Laboratory data

SrFe2As2 (orthorhombic) | measured | magnetic order antiferromagnetic